Values from experiment

As measured, BI3 (P63, hexagonal, PI3 type) is found to have a unit cell of a = 7 Å, c = 7.46 Å.
As measured, KAlSi2O6 (I41/a, tetragonal leucite, 298 K) is found to have a unit cell of c = 13.65 Å.